Experimental results

| composition | unit cell, measured |
|---|---|
| HfH2 (tetragonal, axes of the face-centred tetragonal cell) | a = 4.911 Å, c = 4.405 Å |
| Ti0.625Rh0.375 (Pm-3m, CsCl type, annealed 1200 C) | a = 3.12 Å |
| CdS (cubic, 300 K) | a = 5.832 Å |
| Ca3N2 (β, pseudo-hexagonal cell, low-temperature modification, 573 K) | a = 3.55 Å, c = 4.11 Å |